Measured properties

| composition | unit cell, lab-measured |
|---|---|
| YbNi2Ge2 (I4/mmm, CeAl2Ga2 type) | a = 4.001 Å, c = 9.733 Å |
| Li2TiO3 (Fm-3m, γ, disordered rock salt, metastable at room temperature) | a = 4.15 Å |
| Ca6(Si2O7)(SiO4)(OH)2 (dellaite) | a = 6.825 Å, b = 6.931 Å, c = 12.907 Å |
| Ca(H2PO2)2 (monoclinic) | a = 15.106 Å, b = 5.672 Å, c = 6.668 Å |
| RbCl (Fm-3m, rocksalt) | a = 6.534 Å |
| ZrRuP (P-62m, Fe2P type, 298 K) | a = 6.459 Å, c = 3.778 Å |
| LiPb (Pm-3m, B2) | a = 3.561 Å |
| PtIn2 (Fm-3m, fluorite) | a = 6.353 Å |
| AgYSe2 (Fm-3m, cubic, NaCl type, solid solution of this composition) | a = 5.78 Å |
| Ti3Li2MgO8 (ordered spinel) | a = 8.375 Å |
| Ti3AlCN (P63/mmc, powder, 312 MAX) | c = 18.41 Å |
| Dy (P63/mmc, hcp, 293 K) | a = 3.593 Å |
| PbSe (Fm-3m, halite, 300 K) | a = 6.147 Å |
| SrGa2Si2O8 (paracelsian type) | a = 9.001 Å, b = 9.484 Å, c = 8.399 Å |
| DyCdIn (P63/mmc, CaIn2 type) | a = 4.819 Å, c = 7.318 Å |
| Fe2Al9Si4O22(OH)2 (staurolite, monoclinic) | a = 7.9 Å, b = 16.65 Å, c = 5.63 Å |